Reported measurements

## Sr (α, cF4, 298 K)
Experimental results
unit cell: a = 6.08 Å

## As2S3 (orpiment, P21/n setting)
Experimental results
unit cell: a = 11.47 Å, b = 9.58 Å, c = 4.26 Å

## Fe2O3 (P4332, maghemite)
Experimental results
unit cell: a = 8.35 Å

## Mn(NSF3)4(AsF6)2 (P21/n setting)
Experimental results
unit cell: c = 13.98 Å

## AgI (P63mc, iodargyrite, zincite type, 298 K)
Experimental results
unit cell: a = 4.6 Å, c = 7.5 Å

## Li (Fm-3m, fcc (A1), formed by deformation at 80 K, 79 K)
Experimental results
unit cell: a = 4.41 Å

## Ti2AlN (hexagonal H phase, 1373 K)
Experimental results
unit cell: a = 3.02 Å, c = 13.74 Å

## P (black phosphorus, Bmab setting)
Experimental results
unit cell: a = 3.32 Å, b = 4.39 Å, c = 10.52 Å

## CoGeMn0.98 (P63/mmc, hexagonal Ni2In type, 343 K)
Experimental results
unit cell: a = 4.09 Å, c = 5.32 Å

## Li3In2(PO4)3 (β, monoclinic high-temperature modification)
Experimental results
unit cell: b = 8.89 Å

## Hf(OH)2SO4(H2O)
Experimental results
unit cell: a = 6.46 Å, b = 12.45 Å

## BaFeO2.85 (P63/mmc, hexagonal BaTiO3 type)
Experimental results
unit cell: a = 5.69 Å, c = 13.89 Å

## UO2 (Fm-3m, fluorite)
Experimental results
unit cell: a = 5.48 Å

## Na3Fe(SO4)3(H2O)3 (P-3, ferrinatrite)
Experimental results
unit cell: a = 15.56 Å, c = 8.67 Å

## Yb2Ni15B9 (298 K)
Experimental results
unit cell: b = 11.56 Å

## Sm1.5Gd0.5Fe14Co3N2.8 (R-3m, powder, Th2Zn17 type, 298 K)
Experimental results
unit cell: a = 8.71 Å, c = 12.75 Å

## MgIn2 (Pm-3m, L12)
Experimental results
unit cell: a = 4.6 Å

## PdGe (B31)
Experimental results
unit cell: a = 5.78 Å, b = 3.48 Å, c = 6.26 Å

## Cd (hexagonal, 293 K)
Experimental results
unit cell: a = 2.98 Å, c = 5.62 Å

## Li3Sb (Fm-3m, β, D0_3)
Experimental results
unit cell: a = 6.56 Å

## NiS (P63/mmc, NiAs type, form stable above 485 C)
Experimental results
unit cell: a = 3.44 Å, c = 5.35 Å

## Cd2(OH)3Cl (β, atacamite type, Pnam setting)
Experimental results
unit cell: a = 6.8 Å, b = 9.91 Å, c = 7.42 Å

## Co2.61Fe0.39O4 (Fd-3m, spinel, Co-rich phase in partly spinodally decomposed sample, 298 K)
Experimental results
unit cell: a = 8.14 Å

## Ba10(PO4)6CO3 (hexagonal A-type carbonate apatite)
Experimental results
unit cell: a = 10.2 Å, c = 7.65 Å